Values from experiment

## Si (Si-NL19 EPR centre in irradiated Fe-doped Si, assigned to (FeiV)+, for interstitial Fe-vacancy pair)
Experimental results
defect level above the valence band: 0.51 eV

## Si (tentative defect assignment, proton-irradiated float-zone Si, for di-interstitial)
Experimental results
defect level above the valence band: 0.357 eV

## Si (donor, first configuration, for Fe-Al pair)
Experimental results
defect level above the valence band: 0.2 eV

## Ge (first acceptor level, for Ni)
Experimental results
defect level above the valence band: 0.22 eV